Measured properties

[lab-measured] KPb2Nb5O15 (orthorhombic, X-ray density): density = 6.14 g/cm³
[lab-measured] Dy2Si2O7 (powder, type B (triclinic)): density = 6.09 g/cm³
[lab-measured] Hg3Tl4As8Sb2S20 (vrbaite): density = 5.3 g/cm³
[lab-measured] KMnYb3F12 (tetragonal): density = 7.52 g/cm³